[lab-measured] Mn2O3 (298 K): formation enthalpy = -974.9 kJ/mol
[lab-measured] Ca3N2 (298 K): formation enthalpy = -439.6 kJ/mol
[lab-measured] CsHF2 (298 K): formation enthalpy = -904.2 kJ/mol
[lab-measured] Ni3S2 (heazlewoodite, 298.15 K): formation enthalpy = -216.3 kJ/mol
[lab-measured] Na2S4 (298.15 K): formation enthalpy = -411.3 kJ/mol
[lab-measured] RbO2 (298 K): formation enthalpy = -285 kJ/mol
[lab-measured] VO2Cl (298 K): formation enthalpy = -776.6 kJ/mol
[lab-measured] Li3AsO4 (298.15 K): formation enthalpy = -1702.4 kJ/mol
[lab-measured] Ca2Fe2O5 (298 K): formation enthalpy = -2124.2 kJ/mol
[lab-measured] Mg2Sn (Fm-3m, fluorite type, from Mg and grey Sn): formation enthalpy = -74 kJ/mol
[lab-measured] KAlSi1.81O5.62(H2O)1.69 (merlinoite, 298 K): formation enthalpy = -3360 kJ/mol
[lab-measured] Sc2O3 (298 K): formation enthalpy = -1909.9 kJ/mol
[lab-measured] NaBrO3: formation enthalpy = -342.7 kJ/mol
[lab-measured] CuO (298 K): formation enthalpy = -157 kJ/mol
[lab-measured] Co (Fm-3m, fcc, 298 K): formation enthalpy = 0.5 kJ/mol
[lab-measured] CuBr (298 K): formation enthalpy = -105.6 kJ/mol